Values from experiment

[measured] Cu (at 1064 nm): refractive index = 0.414
[measured] CaCO3 (R-3c, at 589.3 nm, calcite, relative to air, in the basal plane, 298 K): refractive index = 1.6585
[measured] CaO (Fm-3m, at 656 nm, lime, rock-salt): refractive index = 1.833
[measured] Fe7Si8O22(OH)2 (C2/m, at 589 nm, grunerite, least principal value): refractive index = 1.685
[measured] LiTaO3 (at 600 nm): refractive index = 2.1834
[measured] CaCO3 (Pnma, at 587.57 nm, aragonite, middle principal value, 593 K): refractive index = 1.6731
[measured] NaNO3 (at 589 nm, trigonal, along c, 298 K): refractive index = 1.336
[measured] ZnS (approximate): refractive index = 2.3
[measured] KBe2BO3F2 (at 400 nm, in the basal plane): refractive index = 1.487
[measured] H2(UO2)2(AsO4)2(H2O)8 (at 589 nm, troegerite, along c): refractive index = 1.584
[measured] CsB12Be4Al4O28 (P-43m, at 589 nm, rhodizite): refractive index = 1.6935
[measured] LiNbO3 (trigonal, in the basal plane): refractive index = 2.2322
[measured] Na2B4O7(H2O)10 (C2/c, at 589 nm, borax, greatest principal value): refractive index = 1.4717
[measured] SiO2 (amorphous, at 852 nm, fused silica): refractive index = 1.452
[measured] Na2H2P2O7(H2O)6 (at 589 nm, monoclinic, least principal value): refractive index = 1.4599
[measured] NaCa3(UO2)(CO3)3(SO4)F(H2O)10 (Cmmm, at 589 nm, schröckingerite, natural, Utah, greatest principal value): refractive index = 1.538